Reported measurements

[measured] GaSb (direct, 0 K): band gap = 0.8 eV
[measured] Cu2O (cubic, 4.2 K): band gap = 2.17 eV
[measured] CsI (Tl-activated, approximate): band gap = 6.2 eV
[measured] SrHfO3 (Pm-3m, cubic perovskite): band gap = 6.1 eV
[measured] TlFeSe2 (electrical conductivity vs temperature): band gap = 0.68 eV
[measured] CuInS1.5Se0.5 (film, spray pyrolysis): band gap = 1.3 eV
[measured] Fe2O3 (α, hematite, approximate value): band gap = 2.2 eV
[measured] Se (trigonal, 300 K): band gap = 1.98 eV
[measured] GaAs (600 K): band gap = 1.26 eV
[measured] ZnS2: band gap = 2.7 eV
[measured] ZnS (F-43m, zincblende, direct, 0 K): band gap = 3.91 eV
[measured] Si (indirect, literature value at 0 K, 0 K): band gap = 1.17 eV